Laboratory data

- Ag (polycrystal, for Ag, 913 to 1073 K): diffusion prefactor D0 (measured) 0.72 cm²/s
- Li (for Sb, 413 to 449 K): diffusion prefactor D0 (measured) 1.6e+12 cm²/s
- Al (chemical diffusion, 0.015 at% Be, for Be, 773 to 908 K): diffusion prefactor D0 (measured) 52 cm²/s
- Zr (polycrystal, β, for Be): diffusion prefactor D0 (measured) 0.083 cm²/s
- Co (polycrystal, for Ni, 1425 to 1673 K): diffusion prefactor D0 (measured) 1.2 cm²/s
- Fe0.851Ni0.149 (polycrystal, for Ni, 1258 to 1578 K): diffusion prefactor D0 (measured) 1.9 cm²/s
- Mo0.781W0.219 (for W, 1773 to 2673 K): diffusion prefactor D0 (measured) 28 cm²/s
- Zr (Im-3m, polycrystal, β, for Fe, 1173 to 1673 K): diffusion prefactor D0 (measured) 0.0091 cm²/s
- Au (for Ag, 700 to 1000 K): diffusion prefactor D0 (measured) 0.072 cm²/s
- NaF (for F, 873 to 1063 K): diffusion prefactor D0 (measured) 61 cm²/s
- Ni (for W, 1373 to 1568 K): diffusion prefactor D0 (measured) 2 cm²/s
- Ge (low dopant concentration, for Tl): diffusion prefactor D0 (measured) 1700 cm²/s
- Mo (bcc, for Mo): diffusion prefactor D0 (measured) 1.8 cm²/s
- Fe2O3 (R-3c, hematite, 4He, natural, radius 200 um, for He): diffusion prefactor D0 (measured) 0.00033 cm²/s
- Fe (Fm-3m, gamma, for S, 1473 to 1625 K): diffusion prefactor D0 (measured) 2.4 cm²/s
- GaSb (component II of two, for Fe, 773 to 923 K): diffusion prefactor D0 (measured) 500 cm²/s